| compound | superconducting temperature [K], measured |
|---|---|
| TlBa2CaCu2O7 (polycrystal, Tl1212, tetragonal, as-sintered, slightly overdoped, nominal oxygen content) | 80 |